Measured properties

composition & method & density [g/cm³] \\
\hline
TiB2 & experiment & 4.5 \\